Values from experiment

Experiments find that H2O (ice I, 273.15 K) has a density of 0.91671 g/cm³.
Experiments find that Al2O3 (R-3c, ceramic, α, 99.9% pure, 3.99 g/cm3, grain size 15-45 um) has a density of 3.99 g/cm³.